When Cu (approximate, 373 K) is measured, the thermal conductivity is 400 W/(m K).
Researchers measured Ag (293 K) and found that its thermal conductivity is 414 W/(m K).
When TiO2 (polycrystal, sample density 4157 kg/m3, 600 K) is measured, the thermal conductivity is 5.02 W/(m K).
When Ba0.8Pb0.12Ca0.08TiO3 (ceramic) is measured, the thermal conductivity is 2.5 W/(m K).
Researchers measured Zr (573 K) and found that its thermal conductivity is 20.9 W/(m K).
Researchers measured I (orthorhombic, 293 K) and found that its thermal conductivity is 0.435 W/(m K).
Researchers measured Y2O3 (ceramic) and found that its thermal conductivity is 11 W/(m K).
Researchers measured Bi2S3 and found that its thermal conductivity is 2 W/(m K).
Researchers measured MgO (Fm-3m, periclase, 1273 K) and found that its thermal conductivity is 7 W/(m K).
When WC (P-6m2, WC type) is measured, the thermal conductivity is 197 W/(m K).
When Ge2Sb2Se4Te (amorphous, film) is measured, the thermal conductivity is 0.17 W/(m K).
Researchers measured Ga (along c, 200 K) and found that its thermal conductivity is 16.3 W/(m K).
Researchers measured Ge (mean over 0-100 C, 273 to 373 K) and found that its thermal conductivity is 56.4 W/(m K).
Researchers measured B4C (R-3m) and found that its thermal conductivity is 30 W/(m K).
When C (Fd-3m, diamond, type IIa, insulator, 200 K) is measured, the thermal conductivity is 4000 W/(m K).
When MgO (298 K) is measured, the thermal conductivity is 60.6 W/(m K).
When Fe0.981Ni0.019 is measured, the thermal conductivity is 54 W/(m K).
When Ti (commercially pure, 293 K) is measured, the thermal conductivity is 22 W/(m K).
When SiC (film, CVD coating) is measured, the thermal conductivity is 125 W/(m K).
Researchers measured Ni (150 K) and found that its thermal conductivity is 121 W/(m K).
Researchers measured BeO (ceramic, corrected to zero porosity, 873 K) and found that its thermal conductivity is 46.88 W/(m K).
Researchers measured ZnO (film, Al-doped, no SnO2 added, cross-plane, thin film on silica) and found that its thermal conductivity is 8.88 W/(m K).
Researchers measured V (solid at the melting point, 2183 K) and found that its thermal conductivity is 51 W/(m K).
When PbTe (6e+18 carriers per cm³, n-type, 373 K) is measured, the thermal conductivity is 2.4 W/(m K).
Researchers measured Bi2Te2.5Se0.5 (total, p-type, conductivity 200 S/cm) and found that its thermal conductivity is 1.19 W/(m K).
When Mo (1773 K) is measured, the thermal conductivity is 88 W/(m K).
Researchers measured KCl (500 K) and found that its thermal conductivity is 5 W/(m K).
When Ti3AlC2 is measured, the thermal conductivity is 48 W/(m K).
Researchers measured La3Ga5SiO14 (Nd-doped laser crystal, along a) and found that its thermal conductivity is 1.4 W/(m K).
Researchers measured NaCl (Fm-3m, halite) and found that its thermal conductivity is 5.9 W/(m K).
Researchers measured Nb (1873 K) and found that its thermal conductivity is 84 W/(m K).
Researchers measured Fe0.923Si0.077 (approximate, composition from weight percent, 373 K) and found that its thermal conductivity is 24 W/(m K).